Laboratory data

Measurements on ZnSiAs2 (I-42d, 300 K) yield a thermal conductivity of 0.14 W/(cm K). Measurements on Se (in the basal plane, 373.2 K) yield a thermal conductivity of 0.0139 W/(cm K). Measurements on CoSi2 (polycrystal, 623 K) yield a thermal conductivity of 0.51 W/(cm K). Measurements on Cr (purity at least 99.9%, 600 K) yield a thermal conductivity of 0.805 W/(cm K). Measurements on SiC (hexagonal) yield a thermal conductivity of 4.9 W/(cm K). By experiment, one obtains for NaCl (rock salt, 273.2 K) a thermal conductivity of 0.0697 W/(cm K). Measurements on AgInSe2 (I-42d, chalcopyrite) yield a thermal conductivity of 0.005 W/(cm K). Measurements on MgAl2O4 (spinel, natural ruby spinel, Cr and Fe impurities, 82.96 K) yield a thermal conductivity of 0.992 W/(cm K).